Experimental results

formula & method & standard entropy [J/(mol K)] \\
\hline
KAlSi3O8 (C2/m, high sanidine, 298 K) & experiment & 233 \\
Ni (α, 298 K) & experiment & 30 \\
CuBr2 (298 K) & experiment & 134 \\
Na2CrO4 (rhombic, 298 K) & experiment & 180 \\
HfCl4 (298 K) & experiment & 191 \\
Sr(ClO4)2 (298 K) & experiment & 248 \\
CaTiSiO5 (sphene, 298 K) & experiment & 129 \\
CuSO4 (chalcocyanite, 298 K) & experiment & 110 \\
MgSO4(H2O)7 (epsomite, 298.15 K) & experiment & 372 \\
SrWO4 (298 K) & experiment & 134 \\
WOCl4 (tetragonal, 298 K) & experiment & 173 \\
FeOOH (Pnma, goethite (α), 298 K) & experiment & 60 \\
SiO2 (coesite, 298 K) & experiment & 40 \\
Ca5(PO4)3F (hexagonal) & experiment & 388 \\
NiTe1.1 (relative to 0 K, zero-point entropy excluded, 298.15 K) & experiment & 84 \\
Al2Si4O10(OH)2 (pyrophyllite, 298 K) & experiment & 239 \\